Reported measurements

As measured, YBa2Cu3O7 (ceramic, orthorhombic 1-2-3, zero resistance; oxygen content 7-delta) is found to have a superconducting temperature of 94 K.
Mo3(Se0.4S0.6)4 (Mo3Se4 type, upper end of transition width, zero pressure) was studied experimentally, and its superconducting temperature equals 1.3 K.
As measured, C8KHg0.7 (stage 2; Hg content approximate) is found to have a superconducting temperature of 1.9 K.
TlSr2CaCu2O7 (ceramic, 1212, sintered) was studied experimentally, and its superconducting temperature equals 75 K.
Tc was studied experimentally, and its superconducting temperature equals 8.2 K.
As measured, YBa2Cu3O6.91 is found to have a superconducting temperature of 91 K.
YBa2Cu3O7 (film, zero resistance; epitaxial on SrTiO3(100), as-deposited, cooled in 2700 Pa O2; formula nominal, oxygen content slightly below 7) was studied experimentally, and its superconducting temperature equals 88 K.
Bi2Sr2CaCu2O8 (Bi2212) was studied experimentally, and its superconducting temperature equals 87 K.
VN was studied experimentally, and its superconducting temperature equals 8.2 K.
As measured, K2MgC60 (fcc, nominal composition, KCl by-product present) is found to have a superconducting temperature of 16 K.
As measured, TaC is found to have a superconducting temperature of 10 K.
As measured, TiN is found to have a superconducting temperature of 4.2 K.
YBa2Cu2.9Ni0.1O6.93 (ceramic, annealed 800 C in N2, then reoxygenated) was studied experimentally, and its superconducting temperature equals 70 K.
As measured, TlBa2CuO5 (approximate) is found to have a superconducting temperature of 14 K.
As measured, HfRe2 (P63/mmc, C14) is found to have a superconducting temperature of 5.6 K.
Ba2EuCu3O7 (orthorhombic 1-2-3 perovskite, transition midpoint; oxygen content printed as 6+x, O7 nominal) was studied experimentally, and its superconducting temperature equals 92 K.
Cu30Zr70 (amorphous, metallic glass) was studied experimentally, and its superconducting temperature equals 2.8 K.
Pb3Zr5 (D8_8) was studied experimentally, and its superconducting temperature equals 4.6 K.
As measured, Tl0.5Bi0.5Sr2CaCu2O7 (P4/mmm, polycrystal, zero resistance, approximate; nominal Tl:Bi 1:1, oxygen content uncertain) is found to have a superconducting temperature of 90 K.
As measured, La1.76Sr0.24CuO4 is found to have a superconducting temperature of 25 K.
UPt3 (upper of two listed transitions) was studied experimentally, and its superconducting temperature equals 0.52 K.
Tl2Ba2Ca2Cu3O10 (Tl2223, maximum, at optimum oxygen content) was studied experimentally, and its superconducting temperature equals 125 K.
SnTa3 (Pm-3n, A15) was studied experimentally, and its superconducting temperature equals 6 K.
As measured, Nb0.755Al0.245 (Pm-3n, A15) is found to have a superconducting temperature of 19 K.